Laboratory data

Experiments find that PbTe (298 K) has a heat capacity of 12 cal/(mol K).

Experiment gives Fe3C (298 K) a heat capacity of 25 cal/(mol K).

Experiments find that CuO (mean value over a temperature interval, 295 K) has a heat capacity of 10 cal/(mol K).

Experiment gives NaClO3 (298 K) a heat capacity of 24 cal/(mol K).